According to lab measurements, CaCO3 (vaterite, proposed monoclinic cell, C2/c) has a monoclinic angle β of 118.94 °.
In the laboratory, V5S8 (F2/m setting) shows a monoclinic angle β of 91.45 °.
According to lab measurements, FeCl2(H2O)4 has a monoclinic angle β of 111.1 °.
According to lab measurements, Ag15Pb6Sb21Bi18S72 (clino-oscarkempffite, monoclinic) has a monoclinic angle β of 96.195 °.